Values from experiment

- Al (film, at 220 nm, evaporated opaque film): extinction coefficient (measured) 2.35
- Ge45Se55 (film, at 10600 nm): extinction coefficient (measured) 0.00077
- CdS (film, at 600 nm): extinction coefficient (measured) 0.12
- Al (at 632.8 nm, 298 K): extinction coefficient (measured) 7.5367
- Fe (at 410 nm, 298 K): extinction coefficient (measured) 3.12
- Re (at 633 nm, in the basal plane): extinction coefficient (measured) 2.46
- Cr (at 589 nm): extinction coefficient (measured) 4.5
- Ag (film, at 578 nm, sputtered): extinction coefficient (measured) 3.34
- Ir (at 589 nm): extinction coefficient (measured) 4.9
- Au (at 200 nm): extinction coefficient (measured) 1.22
- Al2O3 (at 330000 nm, sapphire, in the basal plane): extinction coefficient (measured) 0.0016
- Al (at 488 nm): extinction coefficient (measured) 5.94
- Se (at 281 nm, in the basal plane): extinction coefficient (measured) 1.7263
- Nb (at 633 nm): extinction coefficient (measured) 3.3
- Sn (film, at 730 nm, white tin, 293 K): extinction coefficient (measured) 6.29
- InP (at 539.1 nm): extinction coefficient (measured) 0.416
- W (at 248 nm, 298 K): extinction coefficient (measured) 2.85
- Al (at 539.1 nm): extinction coefficient (measured) 6.55
- Si (at 14710 nm): extinction coefficient (measured) 0.000125
- Pt (at 20000 nm): extinction coefficient (measured) 67
- TiSi2 (at 193.7 nm, C54, along a): extinction coefficient (measured) 1.937
- BaF2 (film, at 10600 nm): extinction coefficient (measured) 0.0005
- Pb (at 1000 nm): extinction coefficient (measured) 5.4
- Ti (at 3.14 nm, near absorption edge, low-absorption side): extinction coefficient (measured) 0.00049
- Nb (at 124 nm): extinction coefficient (measured) 1.05
- SiO2 (amorphous, at 10000 nm): extinction coefficient (measured) 0.509
- PbS (at 632 nm, 298 K): extinction coefficient (measured) 1.4
- Cr (at 6890 nm, 298 K): extinction coefficient (measured) 25.4
- FeSi2 (film, at 400 nm, β, orthorhombic, epitaxial on Si): extinction coefficient (measured) 2.439
- Ag (at 580 nm): extinction coefficient (measured) 3.6
- Cu (film, at 600 nm, thin film deposited in vacuum): extinction coefficient (measured) 2.98
- B (R-3m, at 650 nm, beta-rhombohedral, 298 K): extinction coefficient (measured) 0.35